Values from experiment

When LiZr2(PO4)3 (mean linear coefficient, 73 to 773 K) is measured, the linear thermal expansion coefficient is -4 10⁻⁶/K.

Researchers measured Ge (diamond cubic, 293 to 313 K) and found that its linear thermal expansion coefficient is 5.8 10⁻⁶/K.

When Ni (293 K) is measured, the linear thermal expansion coefficient is 13 10⁻⁶/K.

Researchers measured LiAlSiO4 (ceramic, β-eucryptite, mean up to 700 C) and found that its linear thermal expansion coefficient is -6 10⁻⁶/K.

When SiO2 (amorphous, fused quartz) is measured, the linear thermal expansion coefficient is 0.45 10⁻⁶/K.

When Mg (293 K) is measured, the linear thermal expansion coefficient is 25 10⁻⁶/K.

When Mg (500 K) is measured, the linear thermal expansion coefficient is 29 10⁻⁶/K.

Researchers measured Cu (mean from 0 C to an upper temperature of 600-1000 C) and found that its linear thermal expansion coefficient is 20 10⁻⁶/K.

Researchers measured Ti (99.9% Ti, 293 K) and found that its linear thermal expansion coefficient is 8.4 10⁻⁶/K.

Researchers measured U (along c, 600 K) and found that its linear thermal expansion coefficient is 31 10⁻⁶/K.

Researchers measured CdLi (400 K) and found that its linear thermal expansion coefficient is 40 10⁻⁶/K.

Researchers measured Lu (P63/mmc, hcp, in the basal plane, 273 to 301 K) and found that its linear thermal expansion coefficient is 5.2 10⁻⁶/K.

When Al2O3 (ceramic, 99.9% alumina, transparent grade, 298 to 473 K) is measured, the linear thermal expansion coefficient is 6.5 10⁻⁶/K.

When Be (α) is measured, the linear thermal expansion coefficient is 12 10⁻⁶/K.

When CdTe (300 K) is measured, the linear thermal expansion coefficient is 4.7 10⁻⁶/K.

Researchers measured SiO2 (amorphous, fused silica, 473 to 673 K) and found that its linear thermal expansion coefficient is 0.6 10⁻⁶/K.